Laboratory data

composition	bulk modulus (measured) [GPa]
Na (Im-3m, bcc, 298 K)	6.8
H2O (ice, hexagonal, adiabatic, Voigt-Reuss-Hill average, 257 K)	8.72